Hg5Tl7 is a metallic conductor, and has no bandgap.

Hg7InS6Cl5 is a semiconductor with a bandgap of about 2.54 eV.

Hg3Bi2S2Cl8 exhibits a bandgap of 3.26 eV.

HfS2 has a 1.96 eV bandgap.